[experimental] Sn: vacancy migration energy = 0.68 eV
[experimental] CaF2 (for F): vacancy migration energy = 0.52 eV
[experimental] Ta (Im-3m, bcc, deduced from annealing stage III after irradiation): vacancy migration energy = 0.7 eV
[experimental] TlBr (Pm-3m, CsCl type, approximate, for Br): vacancy migration energy = 0.25 eV
[experimental] Si (other of two values, depending on vacancy charge state (Fermi level); electron-irradiated, 80 to 100 K): vacancy migration energy = 0.33 eV
[experimental] Au (fcc): vacancy migration energy = 0.71 eV
[experimental] LiF (Fm-3m, NaCl structure, for Li): vacancy migration energy = 0.65 eV
[experimental] Ge (Fd-3m, diamond): vacancy migration energy = 0.8 eV
[experimental] Au: vacancy migration energy = 0.84 eV
[experimental] LaF3 (tysonite, for F, 415 to 715 K): vacancy migration energy = 0.26 eV
[experimental] Ag (for Ag): vacancy migration energy = 0.66 eV
[experimental] W (for W): vacancy migration energy = 1.7 eV
[experimental] BaF2 (free vacancy, for F): vacancy migration energy = 0.62 eV
[experimental] CaF2 (Fm-3m, fluorite, for F): vacancy migration energy = 0.52 eV
[experimental] Si (neutral vacancy, for Si): vacancy migration energy = 0.45 eV
[experimental] CeO2 (attributed, from defect recovery after ion irradiation, for Ce): vacancy migration energy = 2.1 eV